{"formula": "Co2SiO4 (Pnma, olivine (α), average over polyhedra, for Si-O, 298 K)", "source": "measured", "bond length [Å]": 1.627}
{"formula": "LuVO4 (I41/amd, zircon, longer of two Lu-O sets, for Lu-O, 298 K)", "source": "measured", "bond length [Å]": 2.431}
{"formula": "Ca (Im-3m, γ, bcc, for Ca-Ca, 770 K)", "source": "measured", "bond length [Å]": 3.87}
{"formula": "K3CrO8 (I-42m, within peroxo group, for O-O)", "source": "measured", "bond length [Å]": 1.47}
{"formula": "VOOH (Pnma, montroseite, shortest V-O distance in distorted octahedron, for V-O)", "source": "measured", "bond length [Å]": 1.94}
{"formula": "Bi2O3 (α (bismite), shortest Bi-O distance, Bi1 site, for Bi-O)", "source": "measured", "bond length [Å]": 2.08}
{"formula": "TaC (for Ta-C)", "source": "measured", "bond length [Å]": 2.23}
{"formula": "Si (diamond, for Si-Si)", "source": "measured", "bond length [Å]": 2.33}
{"formula": "Ca2AsO4Cl (Pbcm, spodiosite, shortest, Ca(1)-O(2), for Ca-O)", "source": "measured", "bond length [Å]": 2.335}
{"formula": "Mn5O8 (Mn4+(1) site, octahedral, shortest bond, for Mn-O)", "source": "measured", "bond length [Å]": 1.853}
{"formula": "ZnF2(Pb5(CrO4)3SiO4)2 (P-1, hemihedrite, Cr(3)-O(10), for Cr-O)", "source": "measured", "bond length [Å]": 1.64}
{"formula": "Al2FeO4 (Fd-3m, spinel, for Fe-O)", "source": "measured", "bond length [Å]": 1.97}